{"formula": "CsCoCl3 (upper transition TN1, partially disordered phase below; second transition near 9 K)", "source": "experimental", "Néel temperature [K]": 21}
{"formula": "LaFeO3 (orthoferrite)", "source": "experimental", "Néel temperature [K]": 740}
{"formula": "Tb2O2Bi (pristine, no excess oxygen)", "source": "experimental", "Néel temperature [K]": 11}
{"formula": "NaCrO2", "source": "experimental", "Néel temperature [K]": 45}